Values from experiment

- Cr (isotropic-solid value): shear modulus (lab-measured) 121 GPa
- Cu (Fm-3m, fcc, Hill average from measured single-crystal constants, 298 K): shear modulus (lab-measured) 48 GPa
- Ca: shear modulus (lab-measured) 6.9 GPa
- Au (polycrystal, hard-drawn): shear modulus (lab-measured) 28 GPa
- Al (polycrystal, 298 K): shear modulus (lab-measured) 27 GPa
- Bi (polycrystal, 298 K): shear modulus (lab-measured) 12 GPa
- Ni (293 K): shear modulus (lab-measured) 78 GPa
- UO2 (Fm-3m, ceramic, fluorite, corrected to full density, 300 K): shear modulus (lab-measured) 82 GPa
- MgO (ceramic, extrapolated to zero porosity, 298 K): shear modulus (lab-measured) 132 GPa
- Al2O3 (ceramic, 99.5% alumina, bulk density 3.85 g/cm3): shear modulus (lab-measured) 144 GPa
- Ni (commercial-purity wrought nickel, 298 K): shear modulus (lab-measured) 76 GPa
- Fe (298 K): shear modulus (lab-measured) 85 GPa
- KCl (polycrystal, cubic, polycrystalline average calculated from single-crystal elastic data, 293 K): shear modulus (lab-measured) 10 GPa
- YS (Fm-3m, NaCl type, along [111]): shear modulus (lab-measured) 55 GPa
- RbI (Fm-3m, rock salt, Hill average of measured single-crystal constants, 295 K): shear modulus (lab-measured) 5 GPa
- Tb: shear modulus (lab-measured) 23 GPa